Some typical values of the forbidden gap are 2.77 eV for Cs₂BiAgCl₆ and 10.5 eV for calcium chloride (CaCl₂).